Values from experiment

LaPO4 (monazite) by measurement -> Young's modulus 140 GPa
Al (fibre or wire) by measurement -> Young's modulus 63 GPa